- FePS3 (Fe(A) site, for Fe, 298 K): quadrupole splitting (measured) 1.52 mm/s
- PrCo3FeB (6i site, for Fe, 298 K): quadrupole splitting (measured) 1.23 mm/s
- Al3Mg1.9Fe0.2AlSi5O18 (cordierite, octahedral Fe2+, for Fe, 298 K): quadrupole splitting (measured) 2.31 mm/s
- Al13Fe4 (doublet component; a second component has zero splitting, for Fe): quadrupole splitting (measured) 0.4 mm/s
- Mg0.12Fe0.85Ca0.02SiO3 (orthopyroxene, Fe2+ at M2 site, for Fe, 77 K): quadrupole splitting (measured) 2.04 mm/s
- Sm5Fe2B6 (Fe1 6c site, for Fe, 80 K): quadrupole splitting (measured) 0.88 mm/s
- SnHPO3 (for Sn): quadrupole splitting (measured) 1.6 mm/s
- GdFe3 (R-3m, PuNi3 type, h1 site, for Fe, 4.2 K): quadrupole splitting (measured) 0.48 mm/s
- Mg0.9Fe0.1SiO3 (garnet, eightfold Fe2+; quenched from 18 GPa, 1800 C, for Fe, 298 K): quadrupole splitting (measured) 3.6 mm/s
- Cu0.5Co0.5Fe1.99La0.01O4 (Fd-3m, powder, spinel, B site, magnetic sextet, for Fe, 298 K): quadrupole splitting (measured) 0.0299 mm/s
- Nd2Fe11.96Si2.04B (8j1 site, for Fe, 85 K): quadrupole splitting (measured) 0.391 mm/s
- (Ca0.98Na0.03)(Mg0.68Al0.16Fe0.10Ti0.04)(Si1.77Al0.23)O6 (C2/c, powder, diopside, Fe3+, average of distribution, for Fe, 125 K): quadrupole splitting (measured) 1.03 mm/s
- LiFeNi3TeO8 (orthorhombic spinel-derived, octahedral B site, for Fe, 298 K): quadrupole splitting (measured) 0.472 mm/s
- Fe9O3(Si6O17)(OH)5 (P21/c, deerite, Fe2+, inner doublet; natural sample, minor Mg, Al, for Fe, 295 K): quadrupole splitting (measured) 2.57 mm/s
- Be3Al2Si6O18 (P6/mcc, powder, beryl (emerald), dilute Fe2+ impurity at Be site, natural Bahia emerald, for Fe, 77 K): quadrupole splitting (measured) 1.77 mm/s
- Be3Al2Si6O18 (P6/mcc, powder, beryl (emerald), dilute Fe3+ impurity at Al site, natural Bahia emerald, for Fe, 298 K): quadrupole splitting (measured) 0.51 mm/s